Measured properties

In the laboratory, CsCoF3 (mean, 12-coordinated Cs site I, for Cs-F) shows a bond length of 3.12 Å.
In the laboratory, Cu(N3)2 (Pnma, mean within second azide group, N(2) centre, for N-N) shows a bond length of 1.16 Å.